Experiments find that RbCrCl3 (γ, monoclinic, 100 K) has a unit cell of a = 12.109 Å, b = 6.962 Å, c = 12.438 Å.